Laboratory data

formula & method & density [g/cm³] \\
\hline
NH4N5 (solid, 150 K) & experiment & 1.519 \\
AlO(OH) (made by steam hydration of Al2O3; neither diaspore nor boehmite) & experiment & 3.06 \\
KAlSi2O6 (leucite (tetragonal), 298 K) & experiment & 2.469 \\
Na2CO3 (at STP) & experiment & 2.532 \\
TlCl (Pm-3m, CsCl structure) & experiment & 7.07 \\
WSi2 & experiment & 9.857 \\
Cu12As4S13 (tennantite, 299 K) & experiment & 4.641 \\
Hg2(H2PO4)2 (P21/c) & experiment & 4.7 \\
ZnS (β, cubic) & experiment & 4.102 \\
CoCO3 (given as specific gravity) & experiment & 4.13 \\
Na2BaSnS4 (tetragonal, calculated from X-ray cell) & experiment & 3.498 \\
CaCO3 (calcite, specific gravity) & experiment & 2.72 \\
Nb (298 K) & experiment & 8.58 \\
Zn (rolled, from specific gravity) & experiment & 7.15 \\
Mn3O4 (I41/amd, hausmannite) & experiment & 4.83 \\
Pb3.45Sb2.55S6.55Cl1.45 (orthorhombic) & experiment & 6.016 \\